[experimental] CuAlO2 (film, p-type, sputtered): hole mobility = 0.4 cm²/(V s)
[experimental] InSb (low field): hole mobility = 850 cm²/(V s)
[experimental] Sn (gray tin (α), 100 K): hole mobility = 10000 cm²/(V s)
[experimental] AlAs (highest reported, 300 K): hole mobility = 200 cm²/(V s)
[experimental] ZnS (highest value obtained, drift, 300 K): hole mobility = 10 cm²/(V s)
[experimental] Si0.92Ge0.08 (film, p-type, acceptors 0.46e19 cm-3, strained on Si, MBE, in-plane, drift, 300 K): hole mobility = 70 cm²/(V s)
[experimental] C (P63/mmc, graphite, along c, 300 K): hole mobility = 90 cm²/(V s)
[experimental] GaSb (pure material, approximate guide value, 300 K): hole mobility = 1400 cm²/(V s)
[experimental] ZnO (film, Li-doped, p-type, solution-processed at 500 C): hole mobility = 0.918 cm²/(V s)
[experimental] HgSe (298 K): hole mobility = 1.5 cm²/(V s)
[experimental] Ba7.83Eu0.03Ga15.83Sn30.31 (I-43m, 6.6e+19 carriers per cm³, type-VIII clathrate, p-type, Ga flux, Hall, 300 K): hole mobility = 12.73 cm²/(V s)
[experimental] PtSb2 (5.2e+18 carriers per cm³, p-type, Hall, 77 K): hole mobility = 1390 cm²/(V s)